Measured properties

Np (provisional value, 300 K) | lab-measured | thermal conductivity 0.063 W/(cm K)
Cu (293 K) | lab-measured | thermal conductivity 3.78 W/(cm K)
Mg0.65Ni0.35O (ceramic, solid solution, corrected to zero porosity, 389.2 K) | lab-measured | thermal conductivity 0.0418 W/(cm K)
InAs (F-43m, zincblende) | lab-measured | thermal conductivity 0.26 W/(cm K)
Cu0.706Zn0.294 (brass, 30% Zn by weight, 723 K) | lab-measured | thermal conductivity 1.48 W/(cm K)
C (diamond, natural diamond) | lab-measured | thermal conductivity 22 W/(cm K)
Al2O3 (R-3c, α (corundum)) | lab-measured | thermal conductivity 0.348 W/(cm K)
Au | lab-measured | thermal conductivity 3.4 W/(cm K)
SrTiO3 (ceramic, sintered, 373.2 K) | lab-measured | thermal conductivity 0.053 W/(cm K)
Si (film, polycrystalline, p+ doped, resistivity 5.8 mohm cm, 300 K) | lab-measured | thermal conductivity 0.17 W/(cm K)
Ge0.3Si0.7 (p-type, B-doped, 300 K) | lab-measured | thermal conductivity 0.06 W/(cm K)
W (2500 K) | lab-measured | thermal conductivity 0.914 W/(cm K)
SrTiO3 (first run, 808.2 K) | lab-measured | thermal conductivity 0.0473 W/(cm K)
Mg2Si0.7Sn0.3 (n-type thermoelectric material, 773 K) | lab-measured | thermal conductivity 0.01 W/(cm K)
ThC2 (α, monoclinic, 443 K) | lab-measured | thermal conductivity 0.24 W/(cm K)
Sb (273 K) | lab-measured | thermal conductivity 0.245 W/(cm K)